Experiments find that AlSb (F-43m, zincblende, density-of-states, 77 K) has an electron mass of 0.7 m_e.
Experiment gives Ge (longitudinal, 300 K) an electron mass of 1.59 m_e.
Experiment gives AlSb (zincblende, longitudinal) an electron mass of 1.8 m_e.
Experiments find that InSe (γ, along c) has an electron mass of 0.081 m_e.